Laboratory data

SiC (polycrystal, CVD) | experimental | density 3.1 g/cm³
(NH4)2MoO4 (monoclinic) | experimental | density 2.3 g/cm³
Fe2O3 (powder, γ, inverse spinel) | experimental | density 5 g/cm³
TeI (α) | experimental | density 5.5 g/cm³
NaBH3CN | experimental | density 1.2 g/cm³
Cs2SnAs2Se9 (monoclinic, calculated from X-ray cell) | experimental | density 4.8 g/cm³
V2O5 (Pmmn, 295.75 K) | experimental | density 3.4 g/cm³
BaSiO3 (monoclinic) | experimental | density 4.4 g/cm³
K3Co(CN)6 (monoclinic, 298 K) | experimental | density 1.9 g/cm³
Fe2S4O15(H2O)9 (rhomboclase) | experimental | density 2.2 g/cm³
Al2SiO5 (Pnma, sillimanite, true density, raw mineral) | experimental | density 3.2 g/cm³
CaMgSi2O6 (C2/c, pyroxene (diopside)) | experimental | density 3.3 g/cm³
HfF4 (C2/c, monoclinic) | experimental | density 7.1 g/cm³
Mg65Cu25Tb10 (amorphous) | experimental | density 4 g/cm³
Ir (listed as specific gravity) | experimental | density 22 g/cm³
MgB8O13(H2O)4 (paternoite) | experimental | density 2.1 g/cm³
CuS (hexagonal, 298 K) | experimental | density 4.8 g/cm³
Yb2(SO4)3 (288 to 298 K) | experimental | density 3.8 g/cm³
LiIn(WO4)2 | experimental | density 7.3 g/cm³
Cu2CoSnSe4 (tetragonal, X-ray density) | experimental | density 5.7 g/cm³
Ba2Na4CeFeNb2Si8O28(H2O)5 (P63/mcm, ilimaussite) | experimental | density 3.6 g/cm³
Na2HPO4(H2O)12 (given as specific gravity) | experimental | density 1.5 g/cm³
Fe (Im-3m, bcc (ferrite, α), ferrite, up to 0.02% C in solution) | experimental | density 7.9 g/cm³
Mg3Al2Si3O12 (jeffbenite) | experimental | density 3.5 g/cm³